Measured properties

CdTe (at 10600 nm, cubic, r41) | lab-measured | Pockels coefficient 6.8 pm/V
KH2PO4 (at 546 nm, r41, unclamped) | lab-measured | Pockels coefficient 8.7 pm/V
KH2AsO4 (at 546 nm, tetragonal, r63, unclamped) | lab-measured | Pockels coefficient 10.9 pm/V
BaTiO3 (at 632.8 nm, tetragonal 4mm, r42, unclamped) | lab-measured | Pockels coefficient 1700 pm/V
CdS (wurtzite, r33, unclamped, 546-633 nm) | lab-measured | Pockels coefficient 2.4 pm/V
GaAs (cubic (-43m), r41, unclamped, at 3390 and 10600 nm) | lab-measured | Pockels coefficient 1.6 pm/V
Tl2Mn2(SO4)3 (P213, langbeinite, r41, derived from measured n^3 r41 with estimated index 1.80) | lab-measured | Pockels coefficient 2.1 pm/V
LiTaO3 (at 633 nm, trigonal 3m, rc = r33 - (no/ne)^3 r13, unclamped) | lab-measured | Pockels coefficient 22 pm/V
LiTaO3 (at 632.8 nm, r13, clamped, 298 K) | lab-measured | Pockels coefficient 6.2 pm/V
LiTaO3 (at 3390 nm, r22) | lab-measured | Pockels coefficient 0.3 pm/V
LiTaO3 (at 632.8 nm, r33, clamped) | lab-measured | Pockels coefficient 30 pm/V
CdS (at 630 nm, 6mm, r13, clamped) | lab-measured | Pockels coefficient 1.1 pm/V
ZnTe (at 589 nm, cubic, point group -43m, r41) | lab-measured | Pockels coefficient 4.51 pm/V
LiTaO3 (trigonal, r13) | lab-measured | Pockels coefficient 8.4 pm/V
ZnTe (r41, clamped, 298 K) | lab-measured | Pockels coefficient 4.3 pm/V
Bi12SiO20 (I23, sillenite, r41, clamped) | lab-measured | Pockels coefficient 3.7 pm/V
LiNbO3 (at 633 nm, r13, congruent composition) | lab-measured | Pockels coefficient 10 pm/V
InP (at 1350 nm, r41 = r52 = r63) | lab-measured | Pockels coefficient 1.3 pm/V
Bi12TiO20 | lab-measured | Pockels coefficient 5.7 pm/V
CdS (at 1150 nm, hexagonal 6mm, r13, unclamped, relative sign not shown) | lab-measured | Pockels coefficient 3.1 pm/V
LiTaO3 (at 630 nm, r13) | lab-measured | Pockels coefficient 6.2 pm/V
RbTiOPO4 (orthorhombic, r23) | lab-measured | Pockels coefficient 12.5 pm/V
ZnTe (at 10600 nm, r41, 298 K) | lab-measured | Pockels coefficient 3.9 pm/V
LiNbO3 (effective linear coefficient r_c) | lab-measured | Pockels coefficient 17 pm/V